Experiments find that TlI (298 K) has a formation enthalpy of -124.3 kJ/mol.
Experiments find that SiO2 (β cristobalite, 298 K) has a formation enthalpy of -906 kJ/mol.
Experiment gives Ga2O (298 K) a formation enthalpy of -350 kJ/mol.
Experiments find that HgS (F-43m, β (metacinnabar, zincblende), 298 K) has a formation enthalpy of -53.9 kJ/mol.
Experiments find that NaAlSiO4 (nepheline, 298 K) has a formation enthalpy of -2088 kJ/mol.
Experiment gives Al0.4Fe0.6 (β', 298 K) a formation enthalpy of -19.98 kJ/mol.
Experiments find that KIO3 (298 K) has a formation enthalpy of -508.4 kJ/mol.
Experiment gives Na3PO4 a formation enthalpy of -1997.9 kJ/mol.
Experiment gives Ca10(PO4)6Cl2 (chloroapatite, synthetic, 298 K) a formation enthalpy of -13272 kJ/mol.
Experiments find that GeO2 (298 K) has a formation enthalpy of -558 kJ/mol.
Experiment gives AmO2 (298 K) a formation enthalpy of -932.2 kJ/mol.
Experiments find that SiO2 (α-tridymite, 298 K) has a formation enthalpy of -906.9 kJ/mol.
Experiments find that CdO (298 K) has a formation enthalpy of -258.35 kJ/mol.
Experiments find that MgCl2 (R-3m, chloromagnesite, 298 K) has a formation enthalpy of -641.62 kJ/mol.
Experiments find that KClO4 (298 K) has a formation enthalpy of -430.3 kJ/mol.
Experiment gives Sr(OH)2 a formation enthalpy of -969 kJ/mol.
Experiments find that Zr(SO4)2 (298 K) has a formation enthalpy of -2217.1 kJ/mol.
Experiment gives Ti2O3 (298 K) a formation enthalpy of -1521.6 kJ/mol.
Experiment gives YC2 (298 K) a formation enthalpy of -98 kJ/mol.
Experiment gives Rb2SiF6 (298 K) a formation enthalpy of -2838 kJ/mol.
Experiments find that LiAlH4 (298 K) has a formation enthalpy of -117 kJ/mol.
Experiment gives UAl2 (fcc, 298 K) a formation enthalpy of -93.37 kJ/mol.
Experiments find that Sr(OH)2(H2O)8 (298 K) has a formation enthalpy of -3352.2 kJ/mol.
Experiments find that InI3(NH3)2 has a formation enthalpy of -490 kJ/mol.
Experiments find that CsBO2 (cubic, 298 K) has a formation enthalpy of -976.8 kJ/mol.
Experiment gives LiCl a formation enthalpy of -406.78 kJ/mol.
Experiments find that Cs2NaAmCl6 (298.15 K) has a formation enthalpy of -2315.8 kJ/mol.
Experiments find that NbI4 has a formation enthalpy of -260 kJ/mol.
Experiments find that NH4NO3 (II, 291 K) has a formation enthalpy of -363 kJ/mol.
Experiment gives UO2 (298 K) a formation enthalpy of -1100 kJ/mol.
Experiment gives SiO (amorphous, recalculated from heats of solution; sublimed and condensed at 900 C, 298 K) a formation enthalpy of -445.6 kJ/mol.
Experiment gives WOF4 (monoclinic, 298 K) a formation enthalpy of -1394.5 kJ/mol.